Measured properties

InP ((110) face, in situ cleaved, p-type, with Au) by measurement -> Schottky barrier for holes 0.8 eV
Si ((111) face, p-type, epitaxial type B, tentatively 8-fold interface, with CoSi2) by measurement -> Schottky barrier for holes 0.44 eV
Si ((100) face, effective barrier, Al segregated at interface, Al implant dose 2e14 cm-2, with NiSi) by measurement -> Schottky barrier for holes 0.12 eV
Se (amorphous, with Au) by measurement -> Schottky barrier for holes 0.85 eV
Si ((100) face, p-type, H-terminated surface, as-deposited, with Hf) by measurement -> Schottky barrier for holes 0.56 eV
MoTe2 (9 nm thick flake, with Ni) by measurement -> Schottky barrier for holes 0.47 eV
InP (in air, with Pt) by measurement -> Schottky barrier for holes 0.72 eV
GaAs ((110) face, p-type, atomically clean surface, with Pt, 77 K) by measurement -> Schottky barrier for holes 0.48 eV
C (diamond, boron-doped p-type, thin Al2O3 interfacial layer assumed, with Al) by measurement -> Schottky barrier for holes 2.35 eV
C (diamond, p-type, with Al) by measurement -> Schottky barrier for holes 1.95 eV
GaN (ion sputtered and annealed surface, with Ti) by measurement -> Schottky barrier for holes 1.83 eV
Si ((111) face, A-type epitaxial interface, with NiSi2) by measurement -> Schottky barrier for holes 0.52 eV
C (Fd-3m, (001) face, diamond, vacuum annealed up to 1200 C, with Pt) by measurement -> Schottky barrier for holes 0.2 eV
Si (p-type, approximate, with Cr, 300 K) by measurement -> Schottky barrier for holes 0.5 eV
SiC (P63mc, (0001) face, 4H, p-type, ideality 1.07, with Ti) by measurement -> Schottky barrier for holes 1.94 eV
GaN (chemically cleaned, air-exposed surface, with Al) by measurement -> Schottky barrier for holes 2.5 eV
Si ((110) face, epitaxial, 8-fold interface, with CoSi2) by measurement -> Schottky barrier for holes 0.42 eV
Si (p-type, with WSi2) by measurement -> Schottky barrier for holes 0.43 eV
Si ((100) face, p-type, no intentional heat treatment, interface may contain Pd2Si, with Pd) by measurement -> Schottky barrier for holes 0.49 eV
GaAs (p-type, effective barrier, before plasma exposure, with Al) by measurement -> Schottky barrier for holes 0.61 eV
C (Fd-3m, diamond, with Au, 300 K) by measurement -> Schottky barrier for holes 1.71 eV
SiC (P63mc, (000-1) face, 6H, p-type, C-terminated face, with Au) by measurement -> Schottky barrier for holes 1.53 eV
SiC (P63mc, (0001) face, 4H, p-type, contact annealed at 300 C, with Ni) by measurement -> Schottky barrier for holes 1.49 eV
GaAs (thick diode, with Cr) by measurement -> Schottky barrier for holes 0.56 eV